Experimental results

| composition | formation enthalpy [kcal/mol], experimental |
|---|---|
| K3Sb (Na3Bi type, 298 K) | -45 |
| Ba3N2 (298 K) | -90.7 |
| SnBr2 (298 K) | -61.4 |
| UB2 (298 K) | -39.3 |
| CaSO4 (insoluble form, 298 K) | -338.73 |
| PH4Cl (298 K) | -34.7 |
| Tc2O7 (298 K) | -266 |
| La(NO3)3(H2O)6 (298 K) | -732.23 |
| MoC0.502 (α-Mo2C, 298 K) | -6.5 |
| YI3 (β, 298 K) | -143.2 |
| Be3N2 (α, 298 K) | -140.9 |
| CoCO3 (298 K) | -172.7 |
| MnAl2O4 (spinel, 298 K) | -501.4 |
| Ca2SiO4 (β, 298 K) | -543.7 |
| Ti2O3 (Cr2O3 type, 298 K) | -375.5 |
| CoSb (P63/mmc, NiAs type, 298 K) | -10 |
| CsF (298 K) | -131.7 |
| CeS (recalculated from published reaction heats, 298 K) | -110.6 |
| BaPtCl6 (298 K) | -283.2 |
| WO3 | -200 |
| Ca(BrO3)2 | -171.8 |
| NaOH (298 K) | -102.1 |
| CrCl3 (CrCl3 type, 298 K) | -132 |
| MnB2 (298 K) | -19 |